Values from experiment

formula, source, standard entropy [J/(mol K)]
"CaCO3 (R-3c, calcite, 298 K)", lab-measured, 92.95